Some typical values of the band gap are 8.3 eV for CsCl and 1.52 eV for CuHgSCl.